Values from experiment

Al (purity at least 99.9%, 80 K) | experimental | thermal conductivity 4 W/(cm K)
TlCl (cubic, 345.2 K) | experimental | thermal conductivity 0.0075 W/(cm K)
B4C (1000 K) | experimental | thermal conductivity 0.15 W/(cm K)
Bi (rhombohedral, 298 K) | experimental | thermal conductivity 0.079 W/(cm K)
Si (film, polycrystalline, n- doped, resistivity 96 mohm cm, 300 K) | experimental | thermal conductivity 0.22 W/(cm K)
GaN (defective HVPE layers) | experimental | thermal conductivity 1.3 W/(cm K)
AlN (ceramic, hot-pressed, 3.20 g/cm3, heat flow parallel to pressing direction, 473.2 K) | experimental | thermal conductivity 0.3 W/(cm K)
Ga0.25In0.75As (polycrystal, 700 K) | experimental | thermal conductivity 0.04 W/(cm K)
Al2O3 (fully dense, 298 K) | experimental | thermal conductivity 0.34 W/(cm K)
Al2O3 (R-3c, ceramic, α, 99.9% pure, 3.99 g/cm3, grain size 15-45 um, 293 K) | experimental | thermal conductivity 0.39 W/(cm K)
Zn (purity at least 99.9%, 8 K) | experimental | thermal conductivity 62 W/(cm K)
Se (in the basal plane, 373.2 K) | experimental | thermal conductivity 0.014 W/(cm K)
Au (1100 K) | experimental | thermal conductivity 2.7 W/(cm K)
Cr (900 K) | experimental | thermal conductivity 0.68 W/(cm K)
LiAlSi2O6 (ceramic, β-spodumene, 10% apparent porosity, 783.2 K) | experimental | thermal conductivity 0.013 W/(cm K)
Na2S2O3(H2O)5 (cast from melt, 295 K) | experimental | thermal conductivity 0.014 W/(cm K)
C (graphite, pyrolytic graphite, oriented crystallites, along c) | experimental | thermal conductivity 0.025 W/(cm K)
Mg (at least 99.9% pure, 6 K) | experimental | thermal conductivity 7.6 W/(cm K)
SiC (polycrystal, sublimed, coarse grained, approximate value, 973 K) | experimental | thermal conductivity 0.57 W/(cm K)
Cu (electronic part, no lattice part listed) | experimental | thermal conductivity 4 W/(cm K)
W (70 K) | experimental | thermal conductivity 2.8 W/(cm K)
Si (lightly doped, 300 K) | experimental | thermal conductivity 1.5 W/(cm K)
W (at least 99.9% pure, 800 K) | experimental | thermal conductivity 1.3 W/(cm K)
ZrSiO4 (ceramic, zircon, 298 K) | experimental | thermal conductivity 0.051 W/(cm K)